formula	reflectance (experimental) [%]
Cu2FeSnS4 (I-42m, at 640 nm, stannite, R1, lower of two polarised values, natural mineral)	29
FeS2 (marcasite, in air, lower value of bireflectance)	48
Ag2S (at 546 nm, acanthite, in air, mean of R1 and R2)	31
FeAl2O4 (Fd-3m, at 470 nm, hercynite)	8.2
Cu5Te3 (at 400 nm, weissite, R1, lower of the bireflectance pair)	40
Ag4Pd3Te4 (at 700 nm, sopcheite, R2 of anisotropic polished section)	48
CuS (P63/mmc, at 580 nm, covellite, polarised, R1 of the R1-R2 pair)	3.8
FeTe2 (at 640 nm, frohbergite)	46
Zn (at 589 nm, along c)	82
Pb5Sb4S11 (at 550 nm, boulangerite, monoclinic, polarised perpendicular to c (Rg), in the basal plane)	42
CuGaS2 (I-42d, at 400 nm, gallite, natural mineral)	22
TiO2 (P42/mnm, at 1000 nm, rutile, natural mineral, unpolarised light, mean over grains)	20
HgSb4S8 (C2/c, at 640 nm, livingstonite, R1, minimum for polarised light)	29
KI (at 33000 nm, residual-ray band)	4.4
TiO2 (P42/mnm, rutile, visible light, polished section, in the basal plane)	20
CaF2 (at 82000 nm, fluorite)	20
Al (at 10000 nm, optically smooth, normal incidence, 298 K)	99
Rh (film, at 400 nm, freshly evaporated mirror coating)	77
Ag (film, at 251 nm, evaporated on quartz, 293 K)	34
Pb5Sb4S11 (at 546 nm, boulangerite, R1, lower of two polarisations, polished section)	37
Si (4.5e+19 carriers per cm³, at 2050 nm, n-type, heavily Sb-doped, 298 K)	29
MnO(OH) (P21/c, at 650 nm, manganite, γ, maximum over polarisation)	20
Al (at 2000 nm, fcc, 99.5% purity)	97
Au (film, at 8000 nm)	99
Pb5Sn3Sb2S14 (P-1, at 400 nm, franckeite, R1, lower of two polarisations)	41
TlAsS2 (P21/c, at 640 nm, lorandite, R1, minimum of anisotropic pair)	24
Cu (film, at 3000 nm, evaporated)	99
Al (at 700 nm, polished surface, 293 K)	89
Ag (at 300 nm, thick layer)	10
Sb (at 470 nm, native antimony, arsenic type, Rg, maximum reflectance, freshly polished)	65